composition, source, magnetic order
Dy2Mn2O7 (cubic pyrochlore), experimental, ferromagnetic
Gd2Co7, experimental, ferrimagnetic
"TbPdSn (Pnma, TiNiSi type)", experimental, antiferromagnetic
"PbMnBO4 (sillimanite type, ferromagnetic within and between chains)", experimental, ferromagnetic
"Ni3Mn (Pm-3m, Cu3Au type, ordered, 298 K)", experimental, ferromagnetic
"SmFeO3 (distorted perovskite, canted)", experimental, antiferromagnetic
"FeOOH (I4/m, β)", experimental, antiferromagnetic
Co0.92Fe0.08, experimental, ferromagnetic
"FeO(OH) (C2/m, akaganeite (β))", experimental, antiferromagnetic
"ZnFe2O4 (Fd-3m, spinel, ideal bulk state)", experimental, antiferromagnetic
"Fe7Si8O22(OH)2 (grunerite, amphibole)", experimental, antiferromagnetic
LaMn3Cr4O12 (AA'3B4O12 perovskite), experimental, antiferromagnetic
LuFeO3 (with slight ferromagnetic component), experimental, antiferromagnetic
"NaFeGe2O6 (powder, monoclinic pyroxene, incommensurate helical modulation of antiferromagnetically coupled pairs, 1.6 K)", experimental, antiferromagnetic
Mn2SiO4 (tephroite), experimental, antiferromagnetic
EuAl4 (metamagnetic), experimental, antiferromagnetic
MnSb2O6 (metastable phase), experimental, antiferromagnetic
Sr2Mn3Sb2O2, experimental, antiferromagnetic
GdFeO3 (perovskite), experimental, antiferromagnetic
"MnGeO3 (Pbca, orthorhombic)", experimental, antiferromagnetic
"FeGaO3 (Pna21, Fe:Ga ratio can vary)", experimental, ferrimagnetic
EuLiH3, experimental, ferromagnetic
"NH4CoF3 (canted, weak ferromagnetism)", experimental, antiferromagnetic
AlCMn3, experimental, ferromagnetic
Ga0.98Mn0.02As (film), experimental, ferromagnetic
CoPt (tetragonal), experimental, ferromagnetic
"BiFeO3 (R3c, rhombohedrally distorted perovskite, G-type with long-range cycloidal spiral modulation)", experimental, antiferromagnetic
GdCo2B2, experimental, antiferromagnetic
"TlMnF3 (Pm-3m, cubic perovskite, G-type)", experimental, antiferromagnetic
"GdMnO3 (Pnma, orthorhombic perovskite, A-type)", experimental, antiferromagnetic
"Ni0.5Cu0.5 (polycrystal, annealed, undeformed)", experimental, ferromagnetic
FeCl3 (helical), experimental, antiferromagnetic